Measured properties

compound, source, linear thermal expansion coefficient [10⁻⁶/K]
Si (298 K), experimental, 2.5